CdGa3NdS7 (tetragonal) by measurement -> melting point 1005 °C